Experimental results

Experiment gives WC (P-6m2, hexagonal, MoC type) a unit cell of a = 2.9 Å, c = 2.831 Å.
Experiment gives MgWO4 (monoclinic) a unit cell of a = 4.929 Å, b = 5.675 Å.
Experiment gives Na2Ge2S5 (orthorhombic) a unit cell of c = 10.463 Å.
Experiment gives KOsNBr4(H2O)2 a unit cell of a = 9.53 Å.
Experiment gives Fe2Ta (hP12) a unit cell of a = 4.82 Å.
Experiments find that BaTiO3 (P4mm, ceramic, tetragonal perovskite, 298 K) has a unit cell of a = 3.992 Å, c = 4.034 Å.
Experiments find that ZrN (Fm-3m, B1) has a unit cell of a = 4.578 Å.
Experiments find that Ca2GeO4 (α) has a unit cell of a = 5.49 Å, c = 7.09 Å.
Experiment gives Dy (α' (oC4), low-temperature phase, below -187 C) a unit cell of a = 3.595 Å, b = 6.184 Å, c = 5.678 Å.
Experiments find that K4(H2O)4GeTe4 (203 K) has a unit cell of a = 19.43 Å, b = 7.413 Å, c = 13.845 Å.
Experiment gives Th7S12 (hexagonal, at 63.1 at.% S) a unit cell of a = 11.063 Å, c = 3.991 Å.
Experiments find that Nb5Si3 (I4/mcm, α, Cr5B3 type) has a unit cell of a = 6.56 Å.